Laboratory data

| formula | magnetic order, experimental |
|---|---|
| TbFeO3 (Pnma, with weak ferromagnetic moment) | antiferromagnetic |
| Fe3GeTe2 (exfoliated 2D crystals) | ferromagnetic |
| Sr2CrOsO6 (double perovskite) | ferrimagnetic |
| Ca0.83CuO2 (infinite-chain, edge-sharing CuO4) | antiferromagnetic |
| Np2PdGa3 | ferromagnetic |
| MnRhAs (below 156.9 K, propagation vector [0 0 1/4]) | antiferromagnetic |
| GdIn3 (bulk) | antiferromagnetic |
| GdNi2 (polycrystal, cubic Laves phase) | ferromagnetic |